Measured properties

compound, source, hole mass [m_e]
CdS (density-of-states), experimental, 0.8